Q: What density has been measured for SiO2 (amorphous, vitreous, 273 K)?
A: 2.2 g/cm³.

Task: give the experimental result for UO4(H2O)2 (Immm, metastudtite, calculated from X-ray cell).
Answer: density 4.7 g/cm³

Task: give the experimental result for Al2O3 (trigonal, 100 K).
Answer: density 4 g/cm³

Q: What density has been measured for Mo2C (hexagonal, theoretical density)?
A: 9.2 g/cm³.

Task: give the experimental result for CsAl(SO4)2(H2O)12 (293 K).
Answer: density 2 g/cm³

Task: give the experimental result for Pt0.68Rh0.32 (true density).
Answer: density 19 g/cm³

Task: give the experimental result for LiNbO3.
Answer: density 4.7 g/cm³

Task: give the experimental result for NaCl (halite).
Answer: density 2.2 g/cm³

Q: What density has been measured for CdGa2Te4 (I-4, defect chalcopyrite)?
A: 5.8 g/cm³.

Q: What density has been measured for SiO2 (coesite, mineral specific gravity)?
A: 2.9 g/cm³.

Task: give the experimental result for CdHo2S4 (Fd-3m, spinel).
Answer: density 5.3 g/cm³

Task: give the experimental result for Gd3Ga5O12 (ceramic, cubic garnet, Cr,Ce-doped scintillator).
Answer: density 7.1 g/cm³

Task: give the experimental result for MoNb15O40F (C2, X-ray density).
Answer: density 4.5 g/cm³

Task: give the experimental result for U (Im-3m, γ, bcc, high-temperature phase).
Answer: density 18 g/cm³

Task: give the experimental result for Sn (white, wrought, 298 K).
Answer: density 7.3 g/cm³

Q: What density has been measured for Al5C3N (P63mc, X-ray density)?
A: 3 g/cm³.

Task: give the experimental result for Ca2VO4Cl (Pbcm, spodiosite).
Answer: density 3.1 g/cm³

Task: give the experimental result for CaTiO3 (293 K).
Answer: density 4.1 g/cm³

Q: What density has been measured for MgAl2O4 (spinel, 298 K)?
A: 3.6 g/cm³.

Q: What density has been measured for BeAl2O4 (chrysoberyl, 298 K)?
A: 3.8 g/cm³.

Task: give the experimental result for Ca5(AsO4)3OH (johnbaumite, calculated from unit cell).
Answer: density 3.7 g/cm³

Task: give the experimental result for SiO2 (amorphous, lechatelierite).
Answer: density 2.2 g/cm³

Q: What density has been measured for FeO(OH) (akaganeite, printed as specific gravity)?
A: 3.6 g/cm³.

Task: give the experimental result for Mo2B5 (hexagonal).
Answer: density 7.5 g/cm³